| compound | electronic permittivity, lab-measured |
|---|---|
| InP (below interband, above phonon frequencies) | 9.6 |
| PbS (low temperature) | 17 |
| LiNbO3 (at 500 nm, square of index near 500 nm, not long-wavelength limit, in the basal plane) | 5.2 |
| RbI (low temperature) | 2.6 |
| Na0.02Ca0.98Al1.98Si2.02O8 (plagioclase, var. anorthite, at optical frequencies) | 2.5 |
| CaWO4 (scheelite, along c) | 3.8 |
| NaCl | 2.4 |
| BaS (Fm-3m, rock-salt) | 4.6 |
| FeSi2 (polycrystal, orthorhombic, 298 K) | 28 |
| CdO (Fm-3m, cubic) | 5.3 |
| BeO (square of refractive index) | 3 |
| RbF | 1.9 |
| Bi2Te3 (along c) | 50 |
| As2S3 (P21/c) | 7.5 |
| LiBr (Fm-3m, NaCl type) | 3.2 |
| RbF (square of refractive index) | 1.9 |